Experimental results

Ga0.5In0.5Sb (polycrystal, 3.1e+17 carriers per cm³, n-type, 300 K) | measured | electron mass 0.029 m_e
SrO (600 to 700 K) | measured | electron mass 0.54 m_e
InP (average weighted mass) | measured | electron mass 0.077 m_e
GaSe (along c) | measured | electron mass 1.6 m_e
InN (P63mc, wurtzite) | measured | electron mass 0.04 m_e
Hg0.8Cd0.2Te (F-43m, zincblende) | measured | electron mass 0.007 m_e
GaAs (F-43m, zincblende, band edge, corrected for polaron effects) | measured | electron mass 0.065 m_e
CdSe (approximate value) | measured | electron mass 0.11 m_e
Cd3P2 (cyclotron mass, B parallel to fourfold axis) | measured | electron mass 0.045 m_e
TlSe (I4/mcm, tetragonal, density-of-states) | measured | electron mass 0.3 m_e
HgTe | measured | electron mass 0.031 m_e
PbS (transverse, 0 K) | measured | electron mass 0.08 m_e
ZnS (300 K) | measured | electron mass 0.34 m_e
InAs (n-type; reflectivity, Faraday rotation or electrical, 300 K) | measured | electron mass 0.025 m_e
GaAs (298 K) | measured | electron mass 0.065 m_e
Si (average density-of-states mass, per valley) | measured | electron mass 0.33 m_e
Ce3Te4 (298 K) | measured | electron mass 2.1 m_e
GaSb (F-43m, zincblende, low temperature) | measured | electron mass 0.041 m_e
Ga0.54In0.46Sb (polycrystal, 300 K) | measured | electron mass 0.0255 m_e
ZnS (P63mc, wurtzite) | measured | electron mass 0.34 m_e
InSb (3.9e+15 carriers per cm³, n-type, at Fermi level 6.38 meV above band edge, 4.2 K) | measured | electron mass 0.013 m_e
GaAs (300 K) | measured | electron mass 0.063 m_e
Si (density-of-states average) | measured | electron mass 0.36 m_e
GaAs (band edge, low temperature) | measured | electron mass 0.0665 m_e